Laboratory data

SbI3(S8)3 (molecular compound of SbI3 and S8, for Sb-I) | lab-measured | bond length 2.747 Å
CdPd3O4 (Pm-3n, powder, NaxPt3O4 type, for Cd-O) | lab-measured | bond length 2.486 Å
Li (for Li-Li) | lab-measured | bond length 3.04 Å
W (Im-3m, bcc, nearest neighbours, for W-W, 298 K) | lab-measured | bond length 2.74 Å